Some typical values of the band gap are 0 eV for Ta₃Ir, 0 eV for IrSiZr, 0 eV for LaIrSi₃ and 0 eV for Be₅Ir.